Experimental results

composition & method & melting point [°C] \\
\hline
SnBr4 (orthorhombic) & experiment & 31 \\
ZnIn2Te4 (incongruent) & experiment & 800 \\
Re & experiment & 3176 \\
K3VCl6 & experiment & 743 \\
Nb2O5 & experiment & 1510 \\
CsZrF5 & experiment & 490 \\
NiSi2 (high-temperature phase) & experiment & 993 \\
MoSi2 (β) & experiment & 2020 \\
Cu4Te3 (rickardite, incongruent) & experiment & 630 \\
Te & experiment & 449.5 \\
ZnO (in air) & experiment & 1969 \\
ThS2 & experiment & 1905 \\
Sc (IPTS-68) & experiment & 1541 \\
GeO2 (P3221, hexagonal) & experiment & 1115 \\
SiO2 (starting material quartz) & experiment & 1720 \\
CrSi & experiment & 1413 \\
CrAl7 & experiment & 790 \\
CaAl4 (incongruent, peritectic decomposition) & experiment & 700 \\
S2Cl2 & experiment & -80 \\
MgO (NaCl type) & experiment & 2825 \\
Li4Tl (incongruent) & experiment & 381 \\
HgBr1.4Cl0.6 (solid solution at melting minimum) & experiment & 215 \\
AgSbTe2 (rhombohedral) & experiment & 557 \\
NaY(WO4)2 (I41/a, scheelite, congruent, doped with 6 at% rare earth) & experiment & 1210 \\
AgNO3 & experiment & 212 \\
Zr5Si3 (incongruent) & experiment & 2210 \\
CdO (Fm-3m, halite) & experiment & 1430 \\
Na2PO3F (approximate) & experiment & 625 \\
ZnI2 & experiment & 446 \\
Dy2Sn2Se7 (incongruent) & experiment & 750 \\
Cd & experiment & 320.7 \\
FeMoO4 (C2/m, β (MnMoO4 type, monoclinic)) & experiment & 1115 \\